Measured properties

Researchers measured V (from single-crystal elastic constants, 298 K) and found that its bulk modulus is 154 GPa. Researchers measured SiO2 (amorphous, annealed glass, 298 K) and found that its bulk modulus is 36.16 GPa. Researchers measured Tm (300 K) and found that its bulk modulus is 44.4 GPa. Researchers measured Cd2SiO4 (Fddd, thenardite structure) and found that its bulk modulus is 119.5 GPa.